NbSi2 (hexagonal) was studied experimentally, and its microindentation hardness equals 1050 kgf/mm².

CuGaTe2 (I-42d, polycrystal, chalcopyrite) was studied experimentally, and its microindentation hardness equals 360 kgf/mm².

As measured, VB2 (load 30 g) is found to have a microindentation hardness of 2800 kgf/mm².

As measured, VC (NaCl type) is found to have a microindentation hardness of 2100 kgf/mm².